Values from experiment

As measured, Sn (I41/amd, β (white tin), in the basal plane, 473 K) is found to have a linear thermal expansion coefficient of 19.9 10⁻⁶/K.
As measured, BaO (mean) is found to have a linear thermal expansion coefficient of 17.8 10⁻⁶/K.
As measured, La0.84Sr0.16Mn0.6Co0.4O3 is found to have a linear thermal expansion coefficient of 13.65 10⁻⁶/K.
Al (electrodeposited) was studied experimentally, and its linear thermal expansion coefficient equals 24.6 10⁻⁶/K.
As measured, CaCO3 (aragonite, from polynomial fit to data, along c, 273 K) is found to have a linear thermal expansion coefficient of 32.4 10⁻⁶/K.
Zn (along c, 270 K) was studied experimentally, and its linear thermal expansion coefficient equals 64.1 10⁻⁶/K.
As measured, Fe3O4 (magnetite, 1073 K) is found to have a linear thermal expansion coefficient of 15 10⁻⁶/K.
As measured, Fe (298 K) is found to have a linear thermal expansion coefficient of 12.1 10⁻⁶/K.
As measured, Ca (800 K) is found to have a linear thermal expansion coefficient of 33.6 10⁻⁶/K.
Si3N4 (substrate material) was studied experimentally, and its linear thermal expansion coefficient equals 4 10⁻⁶/K.
(Fe0.94Cr0.06)3C (polycrystal, cementite, mean from 293 K to Curie temperature, along c, 293 K) was studied experimentally, and its linear thermal expansion coefficient equals 10 10⁻⁶/K.
La0.9Ca0.1MnO3 was studied experimentally, and its linear thermal expansion coefficient equals 10.6 10⁻⁶/K.
As measured, Tl (average over crystal axes, 300 K) is found to have a linear thermal expansion coefficient of 29.6 10⁻⁶/K.
As measured, ThC (298 K) is found to have a linear thermal expansion coefficient of 6.53 10⁻⁶/K.
As measured, AlN (ceramic, hot pressed, nearly 100% dense) is found to have a linear thermal expansion coefficient of 4.9 10⁻⁶/K.
As measured, Ru (along c, 600 K) is found to have a linear thermal expansion coefficient of 9.92 10⁻⁶/K.
LaCrO3 was studied experimentally, and its linear thermal expansion coefficient equals 9.7 10⁻⁶/K.
Ag (Fm-3m, fcc, 83 to 273 K) was studied experimentally, and its linear thermal expansion coefficient equals 17 10⁻⁶/K.
As measured, Co (P63/mmc, hcp, along c, 298 K) is found to have a linear thermal expansion coefficient of 16.1 10⁻⁶/K.
As measured, SiC (ceramic, pressureless sintered, 98.5% SiC, 293 to 773 K) is found to have a linear thermal expansion coefficient of 4 10⁻⁶/K.
CeO2 (ceramic, 293 to 1123 K) was studied experimentally, and its linear thermal expansion coefficient equals 11.58 10⁻⁶/K.
BN (along c) was studied experimentally, and its linear thermal expansion coefficient equals 41 10⁻⁶/K.
TiN0.98 (93 to 300 K) was studied experimentally, and its linear thermal expansion coefficient equals 4.76 10⁻⁶/K.
As measured, La2O3 (ceramic, 298 to 373 K) is found to have a linear thermal expansion coefficient of 8 10⁻⁶/K.